Laboratory data

VB (298 K) by measurement -> heat capacity 36 J/(mol K)